Ce (Fm-3m, γ, fcc, 298 K) was studied experimentally, and its thermal conductivity equals 11 W/(m K).